Laboratory data

Ca3Ge(SO4)2(OH)6(H2O)3 (at 589 nm, schaurteite) by measurement -> refractive index 1.569
NaAlSiO4 (at 589 nm, low nepheline, hexagonal, least principal value) by measurement -> refractive index 1.533
Na2Fe2Al(PO4)3 (at 589 nm, wyllieite, greatest principal value) by measurement -> refractive index 1.696
Ni (at 729 nm) by measurement -> refractive index 2.28
Ca2Mn2(Si4O11(OH)2)(OH)2(H2O)2 (at 589 nm, ruizite, greatest principal value) by measurement -> refractive index 1.734
MgF2 (P42/mnm, at 587.56 nm, sellaite, along c, 292.65 K) by measurement -> refractive index 1.3896
PbSe (at 632 nm, 298 K) by measurement -> refractive index 3.7
CdSe (visible light, region of no absorption) by measurement -> refractive index 2.7
MgCO3(H2O)3 (Pmmm, at 589 nm, nesquehonite, greatest principal value) by measurement -> refractive index 1.527
PbMoO4 (at 633 nm, along c) by measurement -> refractive index 2.262
FeAsO4(H2O)2 (at 589 nm, least principal value) by measurement -> refractive index 1.784
Tl2Mn(SO4)2(H2O)6 (at 670.8 nm, middle principal value) by measurement -> refractive index 1.5954
Hf (at 729 nm, along c) by measurement -> refractive index 3.52
PbNb4O11 (at 457.9 nm, least principal value) by measurement -> refractive index 2.4754
BeAl2O4 (alexandrite, Cr-doped laser crystal) by measurement -> refractive index 1.74
CaMnSi2O6 (at 589 nm, johannsenite, greatest principal value) by measurement -> refractive index 1.738
GaN (P63mc, wurtzite) by measurement -> refractive index 2.48
Sr3PuCl9 (at 589 nm) by measurement -> refractive index 1.77
K2Cd0.61Hg0.39(CN)4 (at 589 nm) by measurement -> refractive index 1.435
H6K3Al5(PO4)8(H2O)13 (at 589 nm, middle principal value) by measurement -> refractive index 1.51
CaF2 (ceramic, at 10000 nm, hot pressed) by measurement -> refractive index 1.3002
UO2(NO3)2(H2O)6 (at 589 nm) by measurement -> refractive index 1.4967
Ca2SiO4 (at 589 nm, form I, monoclinic, greatest principal value) by measurement -> refractive index 1.735
H2O (at 589.3 nm, ice) by measurement -> refractive index 1.3
KNd(SO4)2(H2O)2 (at 589 nm, middle principal value) by measurement -> refractive index 1.556
Ag (at 632.8 nm) by measurement -> refractive index 0.031254
SiO2 (amorphous, at 3370 nm, fused silica, 1101 K) by measurement -> refractive index 1.4191
Au (at 10000 nm) by measurement -> refractive index 8.2
Tl2Ni(SeO4)2(H2O)6 (at 589 nm, middle principal value) by measurement -> refractive index 1.6498
BiVO4 (at 671 nm, pucherite, orthorhombic, lithium line, least principal value) by measurement -> refractive index 2.41
EuS (Fm-3m, rocksalt, approximate value) by measurement -> refractive index 2.3
Zn2SiO4 (at 589 nm, willemite, along c) by measurement -> refractive index 1.719